Laboratory data

[measured] U (γ): heat of fusion = 9.1 kJ/mol
[measured] AsH3: heat of fusion = 1.2 kJ/mol
[measured] FeO (wustite, nominal FeO composition): heat of fusion = 31 kJ/mol
[measured] KAlSi3O8 (C2/m, sanidine): heat of fusion = 62 kJ/mol